Ag0.961Al0.039 (film, at 255 nm, α, 298 K) | measured | reflectance 28 %
C (P63/mmc, at 540 nm, graphite, maximum) | measured | reflectance 20 %